## Er (transition to conical ferromagnetic state)
Lab-measured results
Curie temperature: 20 K

## La0.7Sr0.25Na0.05MnO3
Lab-measured results
Curie temperature: 363 K